Nb0.6Ir0.4 has no bandgap: it is a metal. IrSn2 is a metal, with no bandgap. Ge10Ir4Lu5 is metallic, so its bandgap is 0 eV. Ir2Y is a metallic conductor, and has no bandgap.